Cu₂BaSnS₄ is characterized by a band gap of 1.95 eV.

For UAuCu₄, the band gap is zero.

For CuWO₄, the band gap is approximately 2.3 eV.

Eg(CuTe₂Br) = 1.2 eV.